Reported measurements

## Ba2Ti9O20 (ceramic, microwave substrate, nominal value)
Experimental results
static permittivity: 38

## Ba1.8Sm4.1333Ti9O26 (ceramic, microwave frequency)
Experimental results
static permittivity: 75